Measured properties

Pd2MnSb (L21) was studied experimentally, and its Curie temperature equals 247 K.
As measured, (NH4)2CuBr4(H2O)2 (tetragonal) is found to have a Curie temperature of 1.73 K.
As measured, Ga0.85Fe1.15O3 is found to have a Curie temperature of 308 K.
As measured, Tl2Mn2O7 (pyrochlore, approximate) is found to have a Curie temperature of 150 K.
Fe73.44Ga26.56 (Fm-3m, D0_3) was studied experimentally, and its Curie temperature equals 675 K.
As measured, Co2NbAl is found to have a Curie temperature of 383 K.
As measured, Pr2Fe17 (R-3m, polycrystal, rhombohedral) is found to have a Curie temperature of 286 K.
La0.2Y0.8TiO3 (Pnma) was studied experimentally, and its Curie temperature equals 14 K.
Co1.8Mn1.2O4 (spinel) was studied experimentally, and its Curie temperature equals 191 K.
SrMnSb2 (slightly Sr- and Mn-deficient; becomes canted antiferromagnetic below 304 K) was studied experimentally, and its Curie temperature equals 565 K.
As measured, Ni0.91Cr0.09 is found to have a Curie temperature of 105 K.
SmNi3MnB was studied experimentally, and its Curie temperature equals 210 K.
As measured, UCu5Sn (powder, from temperature dependence of hyperfine field) is found to have a Curie temperature of 54 K.
NiMnSb (CaF2 type) was studied experimentally, and its Curie temperature equals 750 K.
Fe3Si (Fm-3m, D0_3) was studied experimentally, and its Curie temperature equals 850 K.
As measured, Ni0.719Cu0.281 is found to have a Curie temperature of 325 K.
As measured, NiCr0.9Fe1.1O4 (ceramic, nanocrystalline) is found to have a Curie temperature of 659.53 K.
As measured, Fe3Sn is found to have a Curie temperature of 743 K.
CrPt3 (Pm-3m, Cu3Au (L1_2) type, approximate) was studied experimentally, and its Curie temperature equals 450 K.
As measured, SrFe8.4Al3.6O19 is found to have a Curie temperature of 543 K.
As measured, EuB6 (Pm-3m, earlier studies, single transition seen) is found to have a Curie temperature of 13 K.
UPt (Cmcm, CrB type) was studied experimentally, and its Curie temperature equals 30 K.
As measured, Nd(Co0.67Fe0.33)9Si2 (I41/amd, polycrystal, BaCd11-derived tetragonal) is found to have a Curie temperature of 551 K.
As measured, SmFe8Co2SiC0.5 (I41/amd, polycrystal, BaCd11 type) is found to have a Curie temperature of 490 K.